formula	exciton binding energy (experimental) [meV]
ZnS (F-43m, zincblende)	38